Experimental results

GaSb (F-43m, zinc blende, direct, 300 K) | measured | band gap 0.75 eV
AlSb (F-43m, sphalerite, indirect, 300 K) | measured | band gap 1.58 eV
Cu2O (optical transmission, 77 K) | measured | band gap 2.17 eV
In0.52Al0.48As (low temperature, near 0 K) | measured | band gap 1.51 eV
Cu2Sn3S7 | measured | band gap 0.93 eV
AgGaGe5S12 (orthorhombic, after annealing) | measured | band gap 2.96 eV
CdTe (direct, from reflectivity threshold structure, reflectivity) | measured | band gap 1.59 eV
WS2 (2H, bulk, indirect) | measured | band gap 1.4 eV
Cu2ZnSnSe4 (film, kesterite, solar cell absorber, approximate value, EQE inflection) | measured | band gap 1.0 eV
CuBr (F-43m, zincblende, low-temperature data where available) | measured | band gap 3.1 eV
C (Fd-3m, diamond, 298 K) | measured | band gap 5.7 eV
Mg2Sn (Fm-3m, antifluorite, 0 K) | measured | band gap 0.36 eV
TiO2 (approximate, rounded value) | measured | band gap 3.0 eV
CoSbS (thermal gap from high-temperature resistivity, Arrhenius fit of resistivity) | measured | band gap 0.69 eV
ZnO0.5S0.5 (film) | measured | band gap 2.6 eV
Ga0.6In0.4P (film, approximate; 30-35 nm film made by In ion implantation of GaP(111) and annealing) | measured | band gap 1.85 eV
GeS (300 K) | measured | band gap 1.8 eV
TlCl (indirect) | measured | band gap 3.22 eV
CdTe (F-43m, sphalerite) | measured | band gap 1.51 eV
BP (F-43m, zincblende, indirect, 300 K) | measured | band gap 2.0 eV
GaAs (direct, 0 K) | measured | band gap 1.53 eV
As2Se3 (P21/c) | measured | band gap 1.9 eV
NiO (charge-transfer gap) | measured | band gap 4.0 eV
CuBr (F-43m, sphalerite, 298 K) | measured | band gap 2.94 eV